Measured properties

composition	Curie temperature (measured) [°C]
Ni (Fm-3m, fcc)	355
Mn0.79Zn0.21Fe2O4 (Fd-3m, spinel)	210
MnGaGe	185
NiFe2O4	590
Fe	775
Ni0.61Pt0.39 (disordered solid solution, approximate)	0
Fe0.717Al0.283	450
Ni0.26Cu0.16Zn0.58O(Fe2O3)0.985 (Fd-3m, ceramic, spinel)	150
Ni0.42Cu0.10Zn0.60Fe1.76O3.76 (ceramic, approximate, common to whole composition series)	200
FeOOH (δ, ferroxyhite, hexagonal)	187
Fe3O4 (Fd-3m, magnetite, in CO and CO2 atmosphere)	575.25
Co0.8Zn0.2Fe2O4	389
Fe3O4 (magnetite)	589
NiFe2O4 (ceramic, commercial ferrite with small cobalt ferrite addition)	590
Fe0.513Co0.487 (nominal 50% Co by weight)	980
Fe (α, bcc, ferrite, dilute carbon in solution)	770